compound	transition pressure (lab-measured) [kbar]
RbCl (face-centered cubic (rocksalt), to body-centered cubic (CsCl-type) structure)	5.5
RbCl (Fm-3m, NaCl type, to CsCl type, 293 K)	5
TeO2 (tetragonal (D4), to orthorhombic D2 structure, second order)	8.86
K2Zn(CN)4 (I, to phase II, trigonally distorted spinel (Rb2Hg(CN)4 type))	4
Mg0.75Ni0.25GeO3 (clinopyroxene, decomposes to germanate spinel + GeO2 rutile, 973 K)	22
Sm4Bi3 (I-43d, anti-Th3P4 type, to isostructural collapsed anti-Th3P4 phase, first-order valence transition)	27
Sm1.05S (semiconducting, to intermediate valence phase, hyperstoichiometric sample, 298 K)	8.2
AgI (to six-coordinated structure)	4
BN (graphite type, to diamond-type BN, listed transformation conditions, 1623 K)	60
CsNiF3 (9R, to 6H, 973 K)	48
H2O (ice III, to ice V, at triple point with liquid, 256.15 K)	3.46
Cs (Im-3m, bcc, to fcc, 298 K)	21.5
BaRuO3 (BaRuO3-I, to BaRuO3-II, with heating)	15
CeSb (Fm-3m, rocksalt (B1), to distorted B2)	85
Ce (α', to body-centred tetragonal, onset on increasing pressure, 298 K)	122
KNO3 (II, to phase III, 327 K)	2.4
Fe (α, approximate, under shock loading; to high-pressure phase reported as γ)	150
EuTe (Fm-3m, NaCl type, to CsCl structure)	100
RbCl (Fm-3m, B1 (NaCl type), to B2 (CsCl type), 296 K)	4.9
Yb (Fm-3m, ccp, to bcc, 298 K)	39.5
Bi (shock-induced, T is initial temperature, 509 K)	17.6
BN (graphite-like hexagonal, to cubic BN (borazon), 1573 K)	60
CdTe (to rock salt structure, approximate)	30
Cs (second transition, volume discontinuity, 298 K)	44.7